Reported measurements

| formula | unit cell, measured |
|---|---|
| OsSb2 (loellingite) | c = 3.211 Å |
| ZrMo2 (Fd-3m, C15) | a = 7.58 Å |
| Mn3Si (Im-3m, α-Fe type) | a = 2.857 Å |
| Sr(OH)2(H2O)8 (P4/mcc) | a = 8.99 Å, c = 11.57 Å |
| Ta4Ni2C (Fd-3m, eta (filled Ti2Ni type)) | a = 11.61 Å |
| ScFeZn9O12 (R-3m, (1,9)-type) | a = 3.263 Å, c = 88.51 Å |
| P (black phosphorus (A17)) | a = 3.31 Å, b = 4.38 Å, c = 10.5 Å |
| PrFeNi4 | a = 5.002 Å, c = 4.016 Å |